composition	reflectance (experimental) [%]
Cu (at 4000 nm)	99
NiS (at 546 nm, millerite, approximate, in air, minimum over crystal orientations)	50
Ag (at 10000 nm, 298 K)	99.51
Sb2S3 (at 650 nm, stibnite, greatest principal value)	41.3